AgGaO₂ (β) is a semiconductor. Its band gap is about 2.18 eV.

For AgInS₂ (chalcopyrite), the band gap is 1.9 eV.

The band gap of Ag0.25Zn0.75 is 0 eV, as it is metallic.

ZnAg is a metallic conductor, and has no band gap.

AgLa₃GeS₇ is a semiconductor with a band gap of 2.5 eV.

It takes 3.08 eV to lift an electron across the band gap of AgLu(MoO₄)₂.